Values from experiment

As measured, KFeF4 (high-pressure form, CsFeF4 type, after treatment at 40 kbar, 500 C) is found to have a unit cell of a = 7.228 Å, c = 6.409 Å.

As measured, Ca2SnO4 (powder) is found to have a unit cell of a = 5.748 Å, b = 9.694 Å, c = 3.264 Å.

Ag2Hg3 (cI52) was studied experimentally, and its unit cell equals a = 10.04 Å.

As measured, Zr6Pd8Be15 (Fm-3m, G phase, Mg6Cu16Si7 type) is found to have a unit cell of a = 11.25 Å.

As measured, CdS (P63mc, wurtzite) is found to have a unit cell of a = 4.132 Å, c = 6.749 Å.

PrBa2NbO6 (Fm-3m) was studied experimentally, and its unit cell equals a = 8.532 Å.

As measured, K3(MnO4)2 (hexagonal, Ba3(AsO4)2 type) is found to have a unit cell of a = 5.772 Å, c = 21.349 Å.

As measured, CuSbS2 (wolfsbergite (F5_6)) is found to have a unit cell of a = 6.01 Å, b = 3.78 Å, c = 14.46 Å.

As measured, CsNO3 (Pm-3m, CsCl type, high-temperature form, above 161 C) is found to have a unit cell of a = 4.49 Å.

As measured, Ni2.42Ti0.74Si0.05O4 (Fd-3m, powder, defect spinel) is found to have a unit cell of a = 8.322 Å.

As measured, MgNH4P3O9 (orthorhombic, Pmcn setting) is found to have a unit cell of a = 7.22 Å, b = 12.04 Å, c = 9.33 Å.

As measured, NdOF (cubic fluorite-like) is found to have a unit cell of a = 5.595 Å.

As measured, Ce2(SO4)3(H2O)9 (P63/m) is found to have a unit cell of a = 10.997 Å, c = 8.018 Å.

As measured, BCl3 (P63/m, BCl3 type, 108 K) is found to have a unit cell of a = 6.08 Å, c = 6.55 Å.

Cu5Ge0.5S4 (calvertite, cubic) was studied experimentally, and its unit cell equals a = 5.337 Å.

As measured, La1.825Sr0.175CuO4 (I4/mmm, powder, K2NiF4 type, nominal Sr content, oxygen content not fixed) is found to have a unit cell of a = 3.774 Å, c = 13.232 Å.

As measured, MnNiSi0.8Ge0.2 is found to have a unit cell of a = 5.927 Å, b = 3.629 Å, c = 6.928 Å.

As measured, CaScAlSiO6 (powder, clinopyroxene, doped with 0.08 Tb3+ and 0.01 Sm3+ per formula unit) is found to have a unit cell of a = 9.892 Å, b = 8.997 Å, c = 5.451 Å.

As measured, LiGaS2 is found to have a unit cell of c = 6.218 Å.

As measured, Na2CO3(H2O)10 is found to have a unit cell of a = 12.571 Å, b = 9.049 Å, c = 13.469 Å.

As measured, Ga (298 K) is found to have a unit cell of a = 4.511 Å, b = 4.517 Å, c = 7.645 Å.

As measured, Fe26Cr14C7 (cubic) is found to have a unit cell of a = 8.95 Å.

As measured, Cr0.62Pt0.38 (Pm-3m, ordered Cu3Au type, Cr3Pt phase at 62 at.% Cr) is found to have a unit cell of a = 3.775 Å.

KNO3 (niter, aragonite type) was studied experimentally, and its unit cell equals a = 5.41 Å, b = 9.17 Å, c = 6.42 Å.

As measured, CeGaO3 (perovskite type, cubic or orthorhombic; only a given) is found to have a unit cell of a = 3.879 Å.

Fe2TiO4 (powder, CaTi2O4-type, 298 K) was studied experimentally, and its unit cell equals a = 2.947 Å, b = 9.645 Å, c = 9.909 Å.

(Sr3Sc2O5)Fe2As2 (I4/mmm) was studied experimentally, and its unit cell equals a = 4.068 Å, c = 26.847 Å.

As measured, ThSiO4 (I41/amd, α, zircon type (thorite), grown from fluoride melt) is found to have a unit cell of a = 7.142 Å, c = 6.327 Å.

HfS2 (hexagonal cell) was studied experimentally, and its unit cell equals a = 3.64 Å.

MoO3 (α) was studied experimentally, and its unit cell equals a = 3.958 Å, b = 13.94 Å, c = 3.708 Å.

Ba0.5Sr0.4Eu0.1MgAl10O17 (hexagonal) was studied experimentally, and its unit cell equals a = 5.629 Å, c = 22.54 Å.

Be11Fe (powder, hexagonal, formula possibly Be12Fe; possible subcell) was studied experimentally, and its unit cell equals a = 4.13 Å, c = 10.71 Å.